Reported measurements

- CaCO3 (aragonite): unit cell (measured) b = 7.968 Å